Values from experiment

Task: give the experimental result for PrVO3 (P21/c, monoclinic P21/b, C-type V order with polarised Pr sublattice).
Answer: magnetic order ferrimagnetic

Task: give the experimental result for Ni2MnGa0.88Cu0.12 (martensite, low-temperature martensite phase, below about 340 K).
Answer: magnetic order ferromagnetic

Task: give the experimental result for CeZn2 (Imma, KHg2 type).
Answer: magnetic order antiferromagnetic

Task: give the experimental result for CsMnF3 (easy-plane type).
Answer: magnetic order antiferromagnetic

Q: What magnetic order has been measured for Fe (Fm-3m, fcc, precipitate particles in fcc matrix, low temperature)?
A: antiferromagnetic.

Q: What magnetic order has been measured for La1.67Sr0.33NiO4?
A: antiferromagnetic.

Q: What magnetic order has been measured for EuPt2Ge2?
A: antiferromagnetic.

Task: give the experimental result for Cs2Fe4Se5 (√5×√5 Fe-vacancy superlattice, block-checkerboard, spins along c).
Answer: magnetic order antiferromagnetic

Q: What magnetic order has been measured for CePdAl (P-62m, ZrNiAl type, one third of Ce moments stay paramagnetic)?
A: antiferromagnetic.

Q: What magnetic order has been measured for Eu2Si5N8?
A: ferromagnetic.

Q: What magnetic order has been measured for CaCu3Ge4O12 (A-site-ordered quadruple perovskite)?
A: ferromagnetic.

Task: give the experimental result for TlCoS2.
Answer: magnetic order ferromagnetic